Measured properties

GaSb (table mostly at 300 K) | lab-measured | static permittivity 15.69
La0.967Mg0.45Ti0.55O3 (ceramic, at 6.6 GHz) | lab-measured | static permittivity 28
PbZrO3 (ceramic, approximate value, low field, antiferroelectric state, 298 K) | lab-measured | static permittivity 100
K0.5Na0.5NbO3 (ceramic, perovskite, 2 mol% Ba-doped with 0.5 mol% MnO added) | lab-measured | static permittivity 471